{"formula": "Ba(Zn0.33Ta0.67)O3 (hexagonal ordered perovskite, Ba(Sr0.33Ta0.67)O3 structure)", "source": "experimental", "unit cell": "a = 5.782 Å, c = 7.097 Å"}
{"formula": "Ca1.2Al4Si8O1.6N14.4 (trigonal)", "source": "experimental", "unit cell": "a = 7.917 Å, c = 5.756 Å"}
{"formula": "SiC (27R)", "source": "experimental", "unit cell": "a = 3.073 Å, c = 67.86 Å"}
{"formula": "Sc6I11C2", "source": "experimental", "unit cell": "a = 10.046 Å, b = 14.152 Å, c = 9.03 Å"}